Measured properties

composition & method & transverse speed of sound [km/s] \\
\hline
Na0.44Ca0.56Al1.56Si2.44O8 (plagioclase, displacement along [-101], along [101]) & experiment & 3.67 \\
C (Fd-3m, diamond, derived from measured elastic constants) & experiment & 12.3 \\
CaCO3 (calcite, isotropic polycrystal average) & experiment & 3.24 \\
Al2SiO5 (sillimanite) & experiment & 5.09 \\